The band gap in Na2In2SiS6 amounts to 3.27 eV.

Take the band gap of chromium sesquisulfide (Cr2S3) to be approximately 0.9 eV.